Values from experiment

As measured, Zn (hcp) is found to have a heat of fusion of 7.2 kJ/mol.